- ZnSe (film, barrier for hole injection from Ni, with Ni): Schottky barrier for holes (experimental) 0.96 eV
- Si (p-type, amorphous alloy contact, annealed 400 C 30 min, with Ni36W64): Schottky barrier for holes (experimental) 0.43 eV
- InP ((100) face, p-type, chemically etched surface, with Pd, 300 K): Schottky barrier for holes (experimental) 0.9 eV
- SiC (P63mc, (0001) face, 4H, with Au): Schottky barrier for holes (experimental) 1.57 eV
- GaSb (Fermi level above valence maximum at interface, from Schottky barrier data, with Au): Schottky barrier for holes (experimental) 0.07 eV
- Si ((001) face, p-type, laterally homogeneous contact, from I/V barrier versus ideality factor, with PtSi): Schottky barrier for holes (experimental) 0.25 eV
- Si (p-type, with Pd2Si): Schottky barrier for holes (experimental) 0.34 eV
- Si (p-type, with Al): Schottky barrier for holes (experimental) 0.38 eV
- ZnSe (with Au): Schottky barrier for holes (experimental) 1.25 eV
- C (diamond, fluorine-terminated surface, 2 nm Au film, with Au): Schottky barrier for holes (experimental) 2.26 eV
- GaAs (interface Fermi level above valence band maximum, with Al): Schottky barrier for holes (experimental) 0.62 eV
- InP (in air, with Ru): Schottky barrier for holes (experimental) 0.57 eV
- InP (interface Fermi level relative to valence band maximum, with Au): Schottky barrier for holes (experimental) 0.77 eV
- Si (boron dopant segregation at interface, with NiSi): Schottky barrier for holes (experimental) 0.103 eV
- AlAs (with Au): Schottky barrier for holes (experimental) 0.9 eV
- GaAs ((110) face, in situ cleaved, p-type, with In): Schottky barrier for holes (experimental) 0.55 eV
- GaSe (with Au): Schottky barrier for holes (experimental) 0.5 eV
- ZnSe (interface Fermi level above valence-band maximum, with Al): Schottky barrier for holes (experimental) 1.94 eV
- ZnSe (interface Fermi level relative to valence-band maximum, with Al): Schottky barrier for holes (experimental) 1.94 eV
- GaAs (vacuum cleaved, with Au, 300 K): Schottky barrier for holes (experimental) 0.42 eV
- Si ((100) face, p-type, nonterminated surface, annealed at 580 C, interface silicided, with Hf): Schottky barrier for holes (experimental) 0.51 eV
- GaAs (vacuum cleaved, with Cu, 77 K): Schottky barrier for holes (experimental) 0.52 eV
- C (Fd-3m, film, diamond, boron-doped, oxygen-plasma treated surface, nitrogen-doped Si:W alloy contact): Schottky barrier for holes (experimental) 1.9 eV
- C (Fd-3m, (100) face, diamond, synthetic B-doped, chemically cleaned surface, with Au): Schottky barrier for holes (experimental) 1.7 eV